Laboratory data

compound	unit cell (experimental)
BaTiO3 (tetragonal perovskite)	a = 3.992 Å, c = 4.032 Å
Tb4S3(Si2O7)	a = 11.738 Å, c = 13.696 Å
NaBiSe2 (LiFeO2 structure)	a = 5.852 Å
LuNiGa4 (YNiAl4 type)	a = 4.021 Å, b = 14.92 Å, c = 6.53 Å